Reported measurements

Task: give the experimental result for Ti6Sn5 (P63/mmc, α, hP22, for Sn-Sn).
Answer: bond length 2.845 Å

Task: give the experimental result for KMnF4 (short axial bond, second Mn site, for Mn-F, 19.1 K).
Answer: bond length 1.806 Å

Q: What bond length has been measured for IF5 (apical F of square-pyramidal molecule, for I-F)?
A: 1.86 Å.

Q: What bond length has been measured for NH4F (P63mc, wurtzite, for N-F)?
A: 2.707 Å.

Q: What bond length has been measured for CaMg2Bi2 (P-3m1, Al2CaSi2 type, for Mg-Bi)?
A: 2.9 Å.

Q: What bond length has been measured for GeO2 (amorphous, for Ge-O)?
A: 1.739 Å.

Q: What bond length has been measured for HNaBeSi3O8 (Pnma, epididymite, shortest of several, for Na-O)?
A: 2.442 Å.

Task: give the experimental result for GdCl3(H2O)6 (P2/c, monoclinic, O(2) site, for Gd-O).
Answer: bond length 2.39 Å

Q: What bond length has been measured for Cd(Hg2)2Hg3O4(CrO4)2 (P-1, Hg2-O6, mercurous dumbbell, for Hg-O)?
A: 2.192 Å.

Q: What bond length has been measured for ZrB12 (three-dimensional B network, for B-B)?
A: 1.75 Å.

Task: give the experimental result for Ba(N3)2 (P21/m, N1-N2 in asymmetric azide II ion, for N-N).
Answer: bond length 1.177 Å

Q: What bond length has been measured for LuC2 (I4/mmm, CaC2 type, for Lu-C, 297 K)?
A: 2.344 Å.